compound	Grüneisen parameter (experimental)
Mg (hexagonal, anisotropic component, strain parallel to c, along c, 283 K)	1.55
Cr (from cV/beta extrapolated to 0 K)	1.3
Ni (heat capacity taken from Debye model, 298 K)	2.11
Mo (bcc)	1.6
SrTiO3	1.63
Pb (fcc)	3.06
CdS (P63mc, wurtzite, low-temperature limit, from thermal expansion)	-0.8
Pt	2.3
CdTe (F-43m, zincblende, low-temperature limit, from thermal expansion)	-0.85
C (diamond, 300 K)	0.9
SrF2 (Fm-3m, fluorite)	1.62
CdI2 (P-3m1, CdI2 type, from expansion, Hill bulk modulus and heat capacity, 298 K)	1.664
YBa2Cu3O7 (from expansion, compressibility, specific heat, density)	1.67
Co (from measured expansion, compressibility, heat capacity, 298 K)	1.87
NaF	1.57
NaCl (mean over temperature range, from equation-of-state fit to compression, ultrasonic and shock data, 298 to 773 K)	1.62
NaBr (Fm-3m, NaCl structure, 298 K)	1.72
Mn2SiO4 (olivine, Hill average of single-crystal constants, 298 K)	1.059
Al (thermodynamic value at zero pressure)	2.18
Al (from measured expansion, compressibility, heat capacity, 298 K)	2.17
Si3N4 (β, high temperature)	0.63
NaI	1.59
Ta (heat capacity taken from Debye model, 298 K)	1.66
LiCl	1.82
Cu (Fm-3m, fcc)	2
Sr	1
Tl	2.2
Co (heat capacity taken from Debye model, 298 K)	2.37
V (298 K)	1.2
Al (close-packed)	2.1
NaCl (Fm-3m, rock salt, from measured expansion, bulk modulus and heat capacity, 298 K)	1.584
LiF (Fm-3m, NaCl structure, thermodynamic, 298 K)	1.64